composition & method & electron mobility [cm²/(V s)] \\
\hline
Ga0.47In0.53As (film, 1.5e+17 carriers per cm³, n-type, doped epilayer on InP, Hall, 300 K) & experiment & 6300 \\
ZnSe (F-43m, zinc blende, approximate) & experiment & 400 \\